| Compound | Bandgap (eV) |
|---|---|
| Tl7Sb2 | 0 |
| TlBr | 2.68 |